Values from experiment

formula	unit cell (measured)
Na8Al8Si40O96(H2O)32 (clinoptilolite)	b = 17.84 Å, c = 15.88 Å
KSiNb10O19 (P63)	a = 7.792 Å, c = 14.43 Å
Ga2Ho3 (I4/mcm, Ga2Gd3 type)	a = 11.489 Å, c = 14.7 Å
Pt2Y (Fd-3m, C15)	a = 7.59 Å
Ba(N3)2(H2O)	a = 7.29 Å, b = 10.84 Å, c = 6.96 Å
CrSi (P213, powder, cubic T^4_1)	a = 4.607 Å
KMnF4(H2O) (298 K)	a = 13.907 Å, b = 6.214 Å, c = 10.492 Å
SnS2 (P-3m1, CdI2 type)	a = 3.646 Å, c = 5.88 Å
CaAl(PO4)(OH)2(H2O) (foggite)	a = 9.27 Å, b = 21.324 Å, c = 5.19 Å
NiMnSb (C1)	a = 5.9 Å
Cs2LiScBr6 (2L (Cs2LiGaF6 type))	a = 7.618 Å, c = 6.513 Å
Ba2TiSi2O8 (fresnoite)	a = 8.52 Å, c = 5.21 Å
Pb3ZnNb2O9 (R3m, rhombohedral perovskite, hexagonal setting)	a = 5.736 Å, c = 7.039 Å
RuNb (β'' martensite, monoclinic, low-temperature phase)	c = 5.48 Å
Gd (Im-3m, β, bcc, phase stable above 1262 C)	a = 4.06 Å
Pb(Ni0.3333Sb0.6667)0.02(Zr0.52Ti0.48)0.98O3 (powder, tetragonal perovskite, calcined powder, coexisting rhombohedral phase)	a = 4.036 Å, c = 4.121 Å
Bi1.16NbSe3.03 (misfit layered crystal, EDX composition)	c = 24.18 Å
Th (Fm-3m, fcc, 293 K)	a = 5.088 Å
Ba3.75Nd9.5Ti18O54 (supercell with doubled c, Pbnm-type axes)	a = 12.189 Å, b = 22.319 Å, c = 7.677 Å
MoN (Fm-3m, film, B1 (NaCl type), epitaxial on MgO)	a = 4.213 Å
LaAlO3 (Pm-3m, perovskite)	a = 3.78 Å
NH4NO3 (III)	c = 7.162 Å
Li4Ti5O12 (Fd-3m, spinel, annealed)	a = 8.358 Å
Ba8.01Ga15.88Zn0.009Sn30.11 (I-43m, type-VIII clathrate, 300 K)	a = 11.593 Å